{"formula": "Al2O3 (ceramic, 2073 K)", "source": "measured", "thermal conductivity [W/(m K)]": 7.1}
{"formula": "SrCl2 (ceramic, hot pressed with 3 vol% TiO2, corrected for TiO2 and radiation, 299.01 K)", "source": "measured", "thermal conductivity [W/(m K)]": 2.2}
{"formula": "UO2 (ceramic, 0% porosity, 1073 K)", "source": "measured", "thermal conductivity [W/(m K)]": 3.8}
{"formula": "Cd (293 K)", "source": "measured", "thermal conductivity [W/(m K)]": 93}
{"formula": "C (graphite, Acheson (artificial) graphite, 273 K)", "source": "measured", "thermal conductivity [W/(m K)]": 175}
{"formula": "Se (along c, 173.2 K)", "source": "measured", "thermal conductivity [W/(m K)]": 6.8}
{"formula": "Ru (polycrystal, 573.2 K)", "source": "measured", "thermal conductivity [W/(m K)]": 108}
{"formula": "C (diamond, type I, 194 K)", "source": "measured", "thermal conductivity [W/(m K)]": 1450}
{"formula": "Sn (pure, 83 K)", "source": "measured", "thermal conductivity [W/(m K)]": 84}